Measured properties

- Cu2O (Pn-3m, cuprite, approximate): electron affinity (measured) 3.3 eV
- Ge (300 K): electron affinity (measured) 4 eV
- CuInSe2 (chalcopyrite, approximate value): electron affinity (measured) 4.6 eV
- Cs3Sb: electron affinity (measured) 0.4 eV
- AlAs (F-43m, zincblende, 298 K): electron affinity (measured) 3.5 eV
- ZnO (n-type, depends on adsorbed gases): electron affinity (measured) 3.7 eV
- SnTe (cubic, 298 K): electron affinity (measured) 4.5 eV
- AlSb (approximate value): electron affinity (measured) 3.64 eV
- Cs2O (n-type, approximate): electron affinity (measured) 0.4 eV
- ZnO (from conduction band minimum versus vacuum): electron affinity (measured) 4.2 eV
- GaSb (300 K): electron affinity (measured) 4.06 eV
- CsI: electron affinity (measured) 0.1 eV